The energy gap of TaGe2 is 0 eV, as it is metallic.

What is the energy gap of GeTa3? It has none, as it is a metal.